Measured properties

## Al2S3
Experimental results
melting point: 1373 K